Measured properties

Task: give the experimental result for Ga (Debye fit where heat capacity is half the Dulong-Petit value, calorimetric).
Answer: Debye temperature 240 K

Task: give the experimental result for B (for T near half the Debye temperature, calorimetric).
Answer: Debye temperature 1220 K